Values from experiment

formula	activation energy of ionic conduction (experimental) [kJ/mol]
NaAlSi3O8 (powder, low albite, cold-pressed powder, 10 kHz, ionic mechanism favoured but not proven, 673 to 1173 K)	83